Experimental results

Researchers measured Ge2Sb2Te5 (cubic fcc (rock salt), to amorphous, onset on compression, approximate; complete at 25 GPa, 298 K) and found that its transition pressure is 15 GPa.
When Si (Fd-3m, diamond, to beta-tin structure) is measured, the transition pressure is 12 GPa.